Values from experiment

## Pr0.33TaO3 (perovskite, from unit-cell volume)
Measured results
density: 7.669 g/cm³

## Mg0.9865In0.0135 (hexagonal, 298 K)
Measured results
density: 1.8223 g/cm³

## BaCl2 (Eu-doped)
Measured results
density: 3.89 g/cm³

## Ce (P63/mmc, α-La type, 298 K)
Measured results
density: 6.69 g/cm³

## AlCl3 (printed as specific gravity, 293 K)
Measured results
density: 2.4 g/cm³

## FePb5Sn3Sb2S14 (P-1, franckeite, calculated from X-ray cell)
Measured results
density: 5.88 g/cm³

## CoF3
Measured results
density: 3.88 g/cm³

## Cu2Mg2(PO4)2(OH)2(H2O)5 (C2/c, nissonite, X-ray density)
Measured results
density: 2.782 g/cm³

## Pt (cubic, mean specific gravity of gem material)
Measured results
density: 21.4 g/cm³

## Mg6Fe(CO3)(OH)13(H2O)4 (P63/mmc, brugnatellite, calculated from X-ray cell)
Measured results
density: 2.21 g/cm³

## KCl0.5Br0.5 (approximate, 290 K)
Measured results
density: 2.386 g/cm³

## Ca6Al2(OH)12(SO4)3(H2O)26 (P31c, ettringite, X-ray density)
Measured results
density: 1.78 g/cm³